According to lab measurements, Mn (at 668 nm) has an extinction coefficient of 4.
According to lab measurements, Ag (at 10000 nm) has an extinction coefficient of 61.
In the laboratory, Ni (at 400 nm) shows an extinction coefficient of 2.4.
In the laboratory, Sb (at 400 nm, along c) shows an extinction coefficient of 2.9.
In the laboratory, InP (at 639.1 nm) shows an extinction coefficient of 0.3.
In the laboratory, SiO2 (amorphous, at 4167 nm, glass, from absorption) shows an extinction coefficient of 0.00011.
According to lab measurements, Ag (film, at 10000 nm, thick annealed film) has an extinction coefficient of 69.
According to lab measurements, ZnTe (film, at 600 nm) has an extinction coefficient of 0.28.
According to lab measurements, Ti (at 632.8 nm, in ultrahigh vacuum) has an extinction coefficient of 3.5.
In the laboratory, Cr (at 633 nm) shows an extinction coefficient of 3.3.
According to lab measurements, Cu (at 365 nm, bulk copper) has an extinction coefficient of 2.1.
In the laboratory, W (at 400 nm, 298 K) shows an extinction coefficient of 2.4.
According to lab measurements, NiSi2 (film, at 619.9 nm, polycrystalline film) has an extinction coefficient of 2.1.
According to lab measurements, Si (film, at 10000 nm, polycrystalline, P-implanted 1.6e15 cm-2, annealed, 298 K) has an extinction coefficient of 0.022.
In the laboratory, GeTe (amorphous, film, at 650 nm) shows an extinction coefficient of 1.5.
In the laboratory, SiO2 (amorphous, at 4592 nm) shows an extinction coefficient of 0.00026.